Reported measurements

composition & method & refractive index \\
\hline
FeO(OH) (at 589 nm, goethite, greatest principal value) & experiment & 2.4 \\
Pb2O(CrO4) (at 589 nm, phoenicochroite, least principal value) & experiment & 2.3 \\